Experimental results

composition, source, breakdown field [MV/cm]
"Al2O3 (ceramic, 99.5% pure substrate, 60 Hz, 0.635 mm thick)", measured, 0.305